UC0.12N0.88 (Fm-3m, NaCl type, for U) by measurement -> ordered moment 0.35 μB